For Li2CdGeS4, E_g = 3.15 eV. CuSm3GeS7 is a semiconductor with a band gap of 2.29 eV.